Measured properties

compound & method & effective paramagnetic moment [μB] \\
\hline
Cr0.5Cu0.5PS3 (Curie-Weiss fit above 60 K, for Cr) & experiment & 4.1 \\
Yb2S3 (for Yb, 298 K) & experiment & 4.1 \\